By experiment, one obtains for Ni (conductivity, at zero frequency, 298 K) a resistivity of 6.9 μΩ cm. By experiment, one obtains for Al (electrical conductor grade, 293 K) a resistivity of 2.81 μΩ cm. By experiment, one obtains for Na (Im-3m, bcc) a resistivity of 4.1 μΩ cm. Measurements on Sn (ideal, residual resistivity subtracted, 273 K) yield a resistivity of 10.1 μΩ cm. Measurements on Ta2C (hexagonal) yield a resistivity of 80 μΩ cm. By experiment, one obtains for Pt0.899Ir0.101 (10 wt% Ir alloy) a resistivity of 24 μΩ cm. By experiment, one obtains for Zn (in the basal plane, 298 K) a resistivity of 5.91 μΩ cm. By experiment, one obtains for Al (printed as conductivity, 298 K) a resistivity of 2.63 μΩ cm. Measurements on Pt0.848Ir0.152 yield a resistivity of 28.5 μΩ cm. By experiment, one obtains for SN (conductivity, polymeric (SN)x, fibrous crystal, along b, 290 K) a resistivity of 667 μΩ cm. By experiment, one obtains for Nb4AlC3 (ceramic, hot pressed, 300 K) a resistivity of 88.5 μΩ cm. Measurements on Cd (hcp, electrical conductivity, 273 K) yield a resistivity of 7.14 μΩ cm.